By experiment, one obtains for GaAs (for O, 973 to 1173 K) an activation energy of diffusion of 1.1 eV. By experiment, one obtains for Ni (for Au) an activation energy of diffusion of 2.385 eV. By experiment, one obtains for Fe (fcc, for Fe) an activation energy of diffusion of 2.7753 eV. By experiment, one obtains for Si (mean of several published measurements, for Sb) an activation energy of diffusion of 4.02 eV. Measurements on NaCl (intrinsic, high-temperature range, for Na) yield an activation energy of diffusion of 1.8 eV. Measurements on Cu (fcc, self-diffusion, for Cu) yield an activation energy of diffusion of 2 eV. Measurements on Fe (for C) yield an activation energy of diffusion of 0.87 eV. By experiment, one obtains for NaCl (for Na, 860 to 1070 K) an activation energy of diffusion of 2.04 eV. Measurements on PbF2 (β (cubic), fluorine motion, doped with 0.02-0.12 wt% NaF, for F, 223 to 433 K) yield an activation energy of diffusion of 0.27 eV. By experiment, one obtains for Ge (unstrained, for Ge) an activation energy of diffusion of 3.09 eV. By experiment, one obtains for Mg2SiO4 (MgSiO3 buffered, for Mg, along [100], 1373 to 1623 K) an activation energy of diffusion of 4.52 eV. Measurements on SiO2 (amorphous, film, doped poly source, B below 1e19 cm-3, for B) yield an activation energy of diffusion of 4.2 eV. By experiment, one obtains for NaCl (single-exponential fit, for Cl) an activation energy of diffusion of 2.14 eV. By experiment, one obtains for Al (for Zn, 688 to 928 K) an activation energy of diffusion of 1.22 eV. Measurements on CoO (self-diffusion, oxygen pressure 0.21 atm, for Co) yield an activation energy of diffusion of 1.6478 eV. By experiment, one obtains for Ag (for Au) an activation energy of diffusion of 1.976 eV. Measurements on GaAs (for Fe, 1023 to 1323 K) yield an activation energy of diffusion of 2.32 eV. By experiment, one obtains for Si (for Ga) an activation energy of diffusion of 3.5 eV. By experiment, one obtains for Zr (β, for C, 1373 to 1873 K) an activation energy of diffusion of 1.4831 eV. By experiment, one obtains for Si (for Na) an activation energy of diffusion of 0.76 eV. By experiment, one obtains for W (self-diffusion, for W) an activation energy of diffusion of 6.6347 eV. By experiment, one obtains for Si (interstitial, for Li) an activation energy of diffusion of 0.7 eV. By experiment, one obtains for Mg2SiO4 (MgO buffered, uncertainty 1.2 eV, for Mg, along [001], 1373 to 1623 K) an activation energy of diffusion of 4.98 eV. By experiment, one obtains for CdTe (condition labelled I, undefined, for Te, 873 to 1173 K) an activation energy of diffusion of 1.42 eV.